Values from experiment

composition, source, density [g/cm³]
"PrB6 (nominal MB6, borothermal reduction)", measured, 4.83
"Lu3Al5O12 (cubic, Ce-doped scintillator host)", measured, 6.7
Sm2O3, measured, 7.2
"CaCO3 (R-3c, calcite, X-ray density)", measured, 2.711
Na3CaPSiO7 (clinophosinaite), measured, 2.88
Ca3Fe3(PO4)4(OH)3(H2O)8 (calcioferrite), measured, 2.53
ZnSO4(H2O)6, measured, 2.07
"PuRe2 (P63/mmc, MgZn2 type, from X-ray cell)", measured, 18.45